Reported measurements

composition	Frenkel pair formation energy (measured) [kcal/mol]
UO2 (for O)	79